Values from experiment

formula, source, Curie temperature [°C]
"Fe9S10 (hexagonal pyrrhotite, ferrimagnetic only above lambda transition near 200 C)", lab-measured, 265
FeNi3 (ordered cubic), lab-measured, 615
"FePt (P4/mmm, ordered tetragonal, AuCu type)", lab-measured, 480
"CaFe4O7 (ceramic, 1.7 mol% Y2O3 added)", lab-measured, 107